As measured, Ag7GeSe5I (cubic, at 0.1 MPa) is found to have a unit cell of a = 11.021 Å.

As measured, Ge2Sb2Te5 (hexagonal) is found to have a unit cell of a = 4.216 Å, c = 17.174 Å.